Experimental results

LiFeO2 (cubic, 298 K) by measurement -> standard entropy 75 J/(mol K)
Dy2O3 (298 K) by measurement -> standard entropy 150 J/(mol K)
PbO2 (298.15 K) by measurement -> standard entropy 69 J/(mol K)
Mg(OH)2 (P-3m1, brucite, 298 K) by measurement -> standard entropy 63 J/(mol K)
CrF2 (P21/c, 298 K) by measurement -> standard entropy 87 J/(mol K)
NH4NO3 (IV, 298 K) by measurement -> standard entropy 151 J/(mol K)
P4O10 (hexagonal, 298.15 K) by measurement -> standard entropy 229 J/(mol K)
NaIO4 (298.15 K) by measurement -> standard entropy 163 J/(mol K)
Ca(H2PO4)2(H2O) (298 K) by measurement -> standard entropy 260 J/(mol K)
KCl (Fm-3m, NaCl type, 298 K) by measurement -> standard entropy 82 J/(mol K)
RuSe2 (298.15 K) by measurement -> standard entropy 81 J/(mol K)
Ga2Se3 (cubic, 298 K) by measurement -> standard entropy 180 J/(mol K)
ZnSO4 (rhombic, 298 K) by measurement -> standard entropy 110 J/(mol K)
Be2C (Fm-3m, CaF2 type, 298 K) by measurement -> standard entropy 16 J/(mol K)
LiAlSi2O6 (spodumene, 298.15 K) by measurement -> standard entropy 129 J/(mol K)
ZnWO4 (monoclinic, 298 K) by measurement -> standard entropy 130 J/(mol K)
SiO2 (low-tridymite, 298 K) by measurement -> standard entropy 44 J/(mol K)
Pt (298.15 K) by measurement -> standard entropy 42 J/(mol K)
Hg2I2 (tetragonal, 298 K) by measurement -> standard entropy 234 J/(mol K)
SrUO4 (α, 298.15 K) by measurement -> standard entropy 153 J/(mol K)
OsP2 (orthorhombic, 298 K) by measurement -> standard entropy 82 J/(mol K)
P (red, triclinic, 298.15 K) by measurement -> standard entropy 23 J/(mol K)
UO2(NO3)2(H2O)3 (298.15 K) by measurement -> standard entropy 369 J/(mol K)
NaNO2 (298 K) by measurement -> standard entropy 104 J/(mol K)